Experimental results

composition, source, saturation magnetisation [T]
"Fe2O3 (γ, maghemite)", measured, 0.528
Fe0.879Si0.121 (6.5 mass% Si), measured, 1.8
"Co0.81Cr0.19 (film, hcp, 100 nm sputtered film on Ge/SiO2/Si)", measured, 0.641
"Eu2Er1Ga0.7Fe4.3O12 (Ia-3d, garnet, platelet from {110} facet sector)", measured, 0.0196
"Y3Fe5O12 (garnet, approximate, 298 K)", measured, 0.17
"TiO2 (film, approximate, undoped 220 nm laser-deposited film, attributed to oxygen vacancies or defects, 300 K)", measured, 0.0251
"Ni0.388Fe0.612 (saturation induction, technical alloy)", measured, 1.48
"CoPt (saturation induction, as quenched (disordered))", measured, 0.72